Measured properties

According to lab measurements, Fe2SiO4 (700 K) has an elastic constant C12 of 87.7 GPa.
In the laboratory, GaAs (293 K) shows an elastic constant C12 of 53.5 GPa.